Values from experiment

Q: What density has been measured for Pb(Fe0.5Nb0.5)O3 (perovskite-type)?
A: 8.4 g/cm³.

Q: What density has been measured for La2(SO4)3(H2O)9 (298 K)?
A: 2.8 g/cm³.

Q: What density has been measured for SiO2 (low tridymite (α), orthorhombic)?
A: 2.3 g/cm³.

Task: give the experimental result for ZrO2 (monoclinic, theoretical density).
Answer: density 5.8 g/cm³

Task: give the experimental result for MgAl2O4 (spinel, red gem spinel, Cr-bearing).
Answer: density 3.6 g/cm³

Q: What density has been measured for KBr (Fm-3m, NaCl structure, X-ray density, 298 K)?
A: 2.8 g/cm³.

Task: give the experimental result for CaAl4O7 (C2/c, monoclinic).
Answer: density 2.9 g/cm³

Q: What density has been measured for AgBr (bromargyrite)?
A: 6.3 g/cm³.

Task: give the experimental result for TiS (rhombohedral, high temperature form).
Answer: density 4.5 g/cm³

Q: What density has been measured for CsFeCl4 (Pnma, BaSO4 type)?
A: 2.7 g/cm³.

Q: What density has been measured for SnS2 (α)?
A: 4.5 g/cm³.

Task: give the experimental result for Nb (given as specific gravity, 293 K).
Answer: density 8.6 g/cm³

Q: What density has been measured for SiO2 (tridymite, specific gravity of mineral)?
A: 2.3 g/cm³.

Q: What density has been measured for CaSO4 (anhydrite II)?
A: 3 g/cm³.

Task: give the experimental result for Yb (given as specific gravity).
Answer: density 7 g/cm³

Q: What density has been measured for Gd (hexagonal, 298 K)?
A: 7.9 g/cm³.

Task: give the experimental result for CuSbS2 (Pnma, chalcostibite, calculated from X-ray cell).
Answer: density 5 g/cm³

Task: give the experimental result for Hg3ClO (poyarkovite, natural mineral specimen).
Answer: density 9.5 g/cm³

Task: give the experimental result for (NH4)2(UO2)(NO3)4(H2O)2 (monoclinic).
Answer: density 2.8 g/cm³

Q: What density has been measured for MnSn(OH)6 (Pn-3)?
A: 3.8 g/cm³.

Q: What density has been measured for Ca2Sb2S5 (P21/c, X-ray density)?
A: 3.5 g/cm³.

Task: give the experimental result for K11Al11Si11O44(H2O)16 (zeolite F, fully hydrated zeolite).
Answer: density 2.3 g/cm³

Task: give the experimental result for CeNH4(SO4)2(H2O)4.
Answer: density 2.5 g/cm³

Task: give the experimental result for Mo3Si.
Answer: density 9 g/cm³